- Ca4SmO(BO3)3: unit cell (experimental) a = 8.114 Å, b = 16.061 Å, c = 3.579 Å
- GdSrCrO4 (I4/mmm, K2NiF4 type): unit cell (experimental) a = 3.823 Å, c = 12.263 Å
- La2CuO4 (film, 100 nm epitaxial film on SrTiO3, as grown): unit cell (experimental) c = 13.137 Å
- BeO (P63mc, wurtzite): unit cell (experimental) a = 2.696 Å, c = 4.379 Å
- YCuSn (P63/mmc, CaIn2 type): unit cell (experimental) a = 4.505 Å, c = 7.286 Å
- Pu (I4/mmm, body-centred tetragonal, In type, phase stable above 463 C): unit cell (experimental) a = 3.326 Å, c = 4.463 Å
- CdIn2Se4 (tetragonal chalcopyrite type, first modification, a = 581.7 pm): unit cell (experimental) c = 23.233 Å
- In1.8Sb0.2Se3 (hexagonal): unit cell (experimental) a = 3.97 Å, c = 18.87 Å
- Ag3Yb5 (I4/mcm, Cr5B3 type): unit cell (experimental) a = 7.942 Å, c = 14.881 Å
- Co(NH3)6Br2 (Fm-3m, K2PtCl6 type (J1_1)): unit cell (experimental) a = 10.41 Å
- TaSe2 (R3m, 6R, phase reported at Ta excess x 0.03-0.25): unit cell (experimental) a = 3.46 Å, c = 37.9 Å
- LaRh4Sb11Sn (Im-3, filled skutterudite): unit cell (experimental) a = 9.234 Å